## NaLiAl7.67B3Si6O27(OH)4 (elbaite, tourmaline type)
Experimental results
unit cell: a = 15.842 Å

## BaTiO3 (cubic, above 120 C)
Experimental results
unit cell: a = 4.009 Å

## BaTiO3 (single lattice constant, treated as cubic, 298 K)
Experimental results
unit cell: a = 4.004 Å

## CoSi2 (Fm-3m, CaF2 type)
Experimental results
unit cell: a = 5.37 Å

## Fe (Fm-3m, γ (fcc), 1185 K)
Experimental results
unit cell: a = 3.64 Å

## NiMnO2(OH) (powder)
Experimental results
unit cell: a = 2.861 Å, b = 14.648 Å, c = 5.27 Å

## Li9Ge4
Experimental results
unit cell: a = 4.49 Å, b = 7.87 Å, c = 24.44 Å

## Ti (P63/mmc, hcp)
Experimental results
unit cell: a = 2.95 Å, c = 4.67 Å

## SrC2 (Fm-3m, cubic high-temperature form)
Experimental results
unit cell: a = 6.24 Å

## MnFe1.75Cr0.25O4 (spinel)
Experimental results
unit cell: a = 8.511 Å

## RbCuCl3 (β, orthorhombic, 293 K)
Experimental results
unit cell: a = 11.929 Å, b = 6.971 Å, c = 6.164 Å

## Pb10(CrO4)3(GeO4)3F2 (P63/m, apatite)
Experimental results
unit cell: a = 10.115 Å, c = 7.466 Å

## EuCl3(H2O)6 (298 K)
Experimental results
unit cell: a = 9.67 Å

## Bi2Se3
Experimental results
unit cell: a = 4.14 Å

## CaO2 (tetragonal)
Experimental results
unit cell: a = 5.02 Å, c = 5.932 Å

## Ag2CsI3 (Pbnm setting)
Experimental results
unit cell: a = 11.08 Å, b = 13.74 Å, c = 6.23 Å

## TcAl12 (body-centred cubic)
Experimental results
unit cell: a = 7.527 Å

## MoSi2 (I4/mmm, tetragonal)
Experimental results
unit cell: c = 7.871 Å

## Co2SiO4 (orthorhombic)
Experimental results
unit cell: a = 5.99 Å, b = 10.27 Å, c = 4.77 Å

## Cu2.075Mn0.925SnSe4 (tetragonal)
Experimental results
unit cell: a = 5.76 Å, c = 11.366 Å

## HoBa2Cu3O6 (P4/mmm, oxygen-deficient perovskite, 298 K)
Experimental results
unit cell: a = 3.865 Å, c = 11.824 Å

## Na4ThF8 (cubic)
Experimental results
unit cell: a = 12.706 Å

## Cu2HgGeTe4 (tetragonal)
Experimental results
unit cell: c = 11.937 Å

## Fe1.5Co0.5Nb (P63/mmc, powder, C14)
Experimental results
unit cell: a = 4.808 Å, c = 7.844 Å